According to lab measurements, CdS (F-43m, zincblende) has a refractive index of 2.5.

According to lab measurements, NaK3FeCl6 (R-3c, at 535 nm, rinneite, in the basal plane) has a refractive index of 1.593.

According to lab measurements, LiTiCl4 (greatest principal value) has a refractive index of 1.945.

In the laboratory, AlO(OH) (at 589 nm, boehmite, least principal value) shows a refractive index of 1.638.

In the laboratory, Na2Ce(SO4)3(H2O)3 (at 589 nm, least principal value) shows a refractive index of 1.65.

In the laboratory, NaNO3 (at 589 nm, nitratite, along c) shows a refractive index of 1.3361.

According to lab measurements, SiO2 (at 589 nm, quartz, synthetic crystal, greatest principal value) has a refractive index of 1.553.

In the laboratory, SiO2 (amorphous, film, visible region, approximate) shows a refractive index of 1.47.

In the laboratory, ZnS (at 600 nm, hexagonal, in the basal plane) shows a refractive index of 2.363.

In the laboratory, NH4H2PO4 (at 546 nm, tetragonal (-42m), along c) shows a refractive index of 1.481.

According to lab measurements, CaCO3 (aragonite, orientation-averaged, visible, relative to air) has a refractive index of 1.63.

In the laboratory, Cu (film, at 431 nm, electrolytically deposited) shows a refractive index of 1.13.

In the laboratory, ZnTe (at 616 nm, 298 K) shows a refractive index of 3.005.

In the laboratory, NaLiMn8Si10O28(OH)2 (at 589 nm, nambulite, greatest principal value) shows a refractive index of 1.73.

According to lab measurements, Al2Si2O7 (at 589 nm, high-pressure phase, mean index, synthesised above about 100 kbar, possible OH content) has a refractive index of 1.757.

According to lab measurements, Er2Ge2O7 (at 589 nm, β, greatest principal value) has a refractive index of 1.938.